When Ag2TlFe(CN)6 (face-centred cubic) is measured, the unit cell is a = 10.58 Å.
Researchers measured Ni3W3C (cubic) and found that its unit cell is a = 11.17 Å.
Researchers measured RbCs2C60 (fcc) and found that its unit cell is a = 14.555 Å.
When ThTe (Pm-3m, CsCl type) is measured, the unit cell is a = 3.832 Å.